As measured, CaF2 (fluorite, calorimetric) is found to have a Debye temperature of 474 K.
Ba8Ga14.86Si31.14 (powder, type-I clathrate, diffraction) was studied experimentally, and its Debye temperature equals 324 K.
As measured, C (Fd-3m, diamond, natural type IIA, 273 to 1100 K) is found to have a Debye temperature of 1860 K.
Ba2YbAlO5 (ceramic, elastic) was studied experimentally, and its Debye temperature equals 344.2 K.
As measured, Au (from specific heat at T near half the Debye temperature, calorimetric) is found to have a Debye temperature of 180 K.
As measured, KBr (at T about half the Debye temperature, calorimetric) is found to have a Debye temperature of 180 K.
As measured, CsI (cubic) is found to have a Debye temperature of 124 K.
Eu (calorimetric) was studied experimentally, and its Debye temperature equals 118 K.
As measured, Tb (limit T to 0 K, calorimetric) is found to have a Debye temperature of 176 K.
As measured, Ca (from data between half the Debye temperature and the Debye temperature, calorimetric) is found to have a Debye temperature of 225 K.
Cu (resistivity) was studied experimentally, and its Debye temperature equals 333 K.
HfV2 (Laves phase, calorimetric) was studied experimentally, and its Debye temperature equals 187 K.
As measured, ZnGeAs2 (chalcopyrite, elastic) is found to have a Debye temperature of 263 K.
As measured, Sn (Fd-3m, gray, Debye fit to heat capacity where Cv is about half the Dulong-Petit value, calorimetric) is found to have a Debye temperature of 260 K.
Ir (calorimetric) was studied experimentally, and its Debye temperature equals 283 K.
Cl2 (solid, from heat capacity near T = half theta, calorimetric) was studied experimentally, and its Debye temperature equals 115 K.
As measured, Rh (from about half the Debye temperature up to it, calorimetric) is found to have a Debye temperature of 350 K.
As measured, NaF (from measured elastic constants, elastic) is found to have a Debye temperature of 492 K.
As measured, Ga (from specific heat at half the Dulong-Petit value, calorimetric) is found to have a Debye temperature of 240 K.
RbCl (from measurements near half the Debye temperature) was studied experimentally, and its Debye temperature equals 194 K.
As measured, Ne (solid, from heat capacity near T = half theta, calorimetric) is found to have a Debye temperature of 60 K.
As measured, C (Fd-3m, diamond, representative value) is found to have a Debye temperature of 1860 K.
ZnSe (F-43m, sphalerite, 0 K) was studied experimentally, and its Debye temperature equals 278 K.
NiS (from heat capacity near 40 K, apparently counted per formula unit rather than per atom, calorimetric) was studied experimentally, and its Debye temperature equals 287 K.